Reported measurements

formula, source, Vickers hardness [kgf/mm²]
"Gd3Ga5O12 (Ia-3d, garnet, 298 K)", lab-measured, 1350
"Pt60Ni15P25 (amorphous, melt-spun wire)", lab-measured, 385
"Rh (film, fcc, as electroplated)", lab-measured, 800
"MgZn (second-phase crystals in Mg alloy, 293 K)", lab-measured, 271
"Ni (polycrystal, soft-annealed commercially pure nickel)", lab-measured, 65
"Pb4FeSb6S14 (jamesonite, prismatic sections)", lab-measured, 113
"NbC (cubic, 50 kg load)", lab-measured, 2000
"Fe3O4 (Fd-3m, magnetite, 100 g load, polished with gamma-alumina on lead lap)", lab-measured, 560
CrSi, lab-measured, 1000
"Mg12Nd (second-phase crystals in Mg alloy, 523 K)", lab-measured, 139
"ThO2 (ceramic, 97.5% dense, 1143 g load, 2073 K)", lab-measured, 44
Co (annealed), lab-measured, 124